formula, source, unit cell
PuP, measured, a = 5.651 Å
"V0.5Ti0.49Ta0.01 (β, bcc)", measured, a = 3.164 Å
Ca4Al2O6Fe2As2 (42622 type), measured, "a = 3.713 Å, c = 15.404 Å"
"BaSnF4 (powder, tetragonal, precipitated and leached in water, crystallites about 7 by 21 nm)", measured, "a = 4.36 Å, c = 11.409 Å"
Cr(OH)SO4(H2O), measured, "a = 12.477 Å, b = 7.259 Å, c = 14.382 Å"
Cs3Co(NO2)6 (cubic), measured, a = 11.15 Å
Mn1.04Mo6S8, measured, "a = 9.48 Å, c = 10.52 Å"
Ho7Co6Sn23 (Ho7Co6Sn23 type), measured, "a = 9.617 Å, c = 9.821 Å"
In2O3 (cubic), measured, a = 10.118 Å
Ce2AlO3N (I4/mmm), measured, "a = 3.736 Å, c = 12.72 Å"
"AlAs (F-43m, zincblende, 300 K)", measured, a = 5.665 Å
(NH4)2WS4, measured, "a = 9.623 Å, b = 12.4 Å, c = 7.055 Å"
"Co2FeSi (Fm-3m, L21)", measured, a = 5.64 Å
Cu2FeSnSe4 (tetragonal), measured, a = 5.705 Å